PbBi₄Te₇ possesses a band gap of 0.2 eV. Ti₃Bi is a metal, with no band gap.